- ZnO (hexagonal, point group 6mm, in the basal plane): static permittivity (measured) 8.3
- NdGaO3 (at 10 GHz, 300 K): static permittivity (measured) 22.8